| formula | refractive index, measured |
|---|---|
| Ca2BeSi2O7 (at 589 nm, least principal value) | 1.664 |
| Ge20Se80 (amorphous, film, at 1550 nm) | 2.58 |